Researchers measured W and found that its cohesive energy is 205 kcal/mol.

When Ag (heat of sublimation, 0 K) is measured, the cohesive energy is 69 kcal/mol.

Researchers measured Ge (diamond, sublimation enthalpy to monatomic gas, 298.15 K) and found that its cohesive energy is 90 kcal/mol.

When Ni (Fm-3m, fcc, sublimation enthalpy at 298 K, 298 K) is measured, the cohesive energy is 98 kcal/mol.

Researchers measured In (heat of sublimation at room temperature, 298 K) and found that its cohesive energy is 52 kcal/mol.

Researchers measured Ni (heat of vaporization at 298 K, 298 K) and found that its cohesive energy is 103 kcal/mol.

Researchers measured Bi (α (rhombohedral), enthalpy of atomization, 298 K) and found that its cohesive energy is 50 kcal/mol.

Researchers measured S (atomisation enthalpy at 300 K, 300 K) and found that its cohesive energy is 66 kcal/mol.

Researchers measured Rb (sublimation energy of the metal) and found that its cohesive energy is 20 kcal/mol.

When AlSb (ZnS type, atomization enthalpy at 298 K, 298 K) is measured, the cohesive energy is 160 kcal/mol.

When MnBr2 (P-3m1, CdI2 type) is measured, the cohesive energy is 209 kcal/mol.

When Sm (heat of sublimation at 25 C, 298 K) is measured, the cohesive energy is 49 kcal/mol.

Researchers measured SiC and found that its cohesive energy is 295 kcal/mol.

Researchers measured Tl (sublimation enthalpy to monatomic gas, 298.15 K) and found that its cohesive energy is 43 kcal/mol.

When Li (enthalpy of formation of gaseous atoms at 298 K, 298 K) is measured, the cohesive energy is 39 kcal/mol.

When Tl (α, sublimation enthalpy at 298 K, 298 K) is measured, the cohesive energy is 43 kcal/mol.

Researchers measured Cs2O (atomization energy per formula unit) and found that its cohesive energy is 173 kcal/mol.

Researchers measured In (heat of sublimation, 298 K) and found that its cohesive energy is 58 kcal/mol.

Researchers measured Sc (heat of sublimation) and found that its cohesive energy is 91 kcal/mol.

Researchers measured Na (Im-3m, A2, heat of sublimation at 298 K, 298 K) and found that its cohesive energy is 26 kcal/mol.

When CdO (Fm-3m, rock salt) is measured, the cohesive energy is 148 kcal/mol.

Researchers measured BaCl2 and found that its cohesive energy is 312 kcal/mol.

When K (heat of sublimation, approximate) is measured, the cohesive energy is 20 kcal/mol.

When Te (heat of formation of gaseous atoms) is measured, the cohesive energy is 47 kcal/mol.

Researchers measured Rh (standard enthalpy of formation of gaseous atoms) and found that its cohesive energy is 133 kcal/mol.

When Xe (solid, heat of atomization of the solid at its melting point) is measured, the cohesive energy is 3.6 kcal/mol.

When K (enthalpy of sublimation) is measured, the cohesive energy is 22 kcal/mol.

When AlAs (F-43m, sphalerite, heat of atomization from formation and evaporation heats) is measured, the cohesive energy is 172 kcal/mol.

When La (heat of atomization) is measured, the cohesive energy is 104 kcal/mol.

When LiF (0 K) is measured, the cohesive energy is 202 kcal/mol.

Researchers measured Pt (energy of vaporization) and found that its cohesive energy is 137 kcal/mol.

Researchers measured Cd (enthalpy of atomisation at 298 K, not 0 K, 298.15 K) and found that its cohesive energy is 27 kcal/mol.